Laboratory data

Experiment gives Na(AlSi2)O6(H2O) (Ia-3d, analcime) a density of 2.3 g/cm³.
Experiment gives TiO2 (I41/amd, powder, anatase, specific gravity, filler grade, 298 K) a density of 3.8 g/cm³.
Experiments find that MnTb2S4 (orthorhombic) has a density of 5.47 g/cm³.
Experiment gives TiS2 (P-3m1) a density of 3.24 g/cm³.
Experiment gives BiVO4 (pucherite, calculated from X-ray cell) a density of 6.57 g/cm³.
Experiments find that BaAl4(AsO4)3(OH)5(H2O)5 (P-43m, barium-alumopharmacosiderite, calculated from X-ray cell) has a density of 3.03 g/cm³.
Experiment gives TlF (orthorhombic) a density of 8.36 g/cm³.
Experiment gives BiFeO3 (polycrystal) a density of 8.31 g/cm³.
Experiments find that MgO(Al2O3)2.6 (spinel, 298 K) has a density of 3.619 g/cm³.
Experiment gives Sn0.854Mo6S8 (calculated from X-ray cell) a density of 5.619 g/cm³.
Experiment gives GaAs (cubic) a density of 5.35 g/cm³.
Experiment gives Ga2O3 (β) a density of 5.88 g/cm³.
Experiment gives Co3O4 a density of 6.073 g/cm³.
Experiments find that AlCl3 (hexagonal, 298 K) has a density of 2.44 g/cm³.
Experiment gives Be3Al2(SiO3)6 (P6/mcc, beryl, 298 K) a density of 2.703 g/cm³.
Experiment gives CaMgSi2O6 (diopside, 298 K) a density of 3.289 g/cm³.
Experiment gives Pb(UO2)(SiO4)(H2O) (P21/c, kasolite, X-ray density) a density of 6.534 g/cm³.
Experiments find that CrPO4(H2O)6 (287 K) has a density of 2.12 g/cm³.
Experiments find that LaCrS3 (P21/c, monoclinic) has a density of 4.22 g/cm³.
Experiment gives Be3Al2Si6O18 (beryl, natural emerald, Cr/V-bearing) a density of 2.693 g/cm³.
Experiments find that CoCO3 (cobaltocalcite) has a density of 4.13 g/cm³.
Experiment gives CeOCl (P4/nmm, tetragonal) a density of 5.5 g/cm³.
Experiment gives Th(SO4)2(H2O)8 (298 K) a density of 2.8 g/cm³.
Experiments find that SiC (α, 297-layer) has a density of 3.21 g/cm³.